Reported measurements

| compound | density [g/cm³], measured |
|---|---|
| Ti50Be40Zr10 (amorphous) | 4.1 |
| Pu(BH4)4 (tetragonal) | 2.2 |
| Dy (P63/mmc, hcp, 298 K) | 8.531 |
| Ag3AsS3 (proustite, 298 K) | 5.57 |
| PbSO3 (P21/m, scotlandite) | 6.37 |
| RuO2 | 7.06 |
| CeS (293 K) | 5.88 |
| AgGaTe2 (I-42d, chalcopyrite) | 6.05 |
| SiC (beta) | 3.15 |
| PbI2 (trigonal, 298 K) | 6.16 |
| CaMnSiO4 (Pnma, glaucochroite) | 3.48 |
| NaPF6(H2O) (orthorhombic) | 2.369 |
| Ca2Al2SiO6(OH)2 (I-43m, powder, bicchulite, calculated from cell, synthetic) | 2.813 |
| SiI4 (Pa-3, 195 K) | 4.108 |
| (NH4)2SiF6 (P-3m1, bararite, from unit cell) | 2.144 |
| Hf2Si (tetragonal, calculated from lattice constants) | 11.7 |
| Be5B | 2.1 |
| Cr2(SO4)3 (R-3, hexagonal) | 3.012 |
| MnAl2(Si2O6)(OH)4 (Ccce, carpholite) | 3.071 |
| Mo2B (I4/mcm, CuAl2 type) | 9.31 |
| TeO3 (amorphous, α, 289 K) | 5.075 |
| U (238U isotope) | 18.95 |
| U (high purity, free of porosity, 298 K) | 19.05 |
| LiCl (given as specific gravity) | 2.068 |